Values from experiment

Fe2O3 (R-3c, corundum) | experimental | bulk modulus 207 GPa